{"formula": "Ce0.8Sm0.2O1.9", "source": "measured", "linear thermal expansion coefficient [10⁻⁶/K]": 12}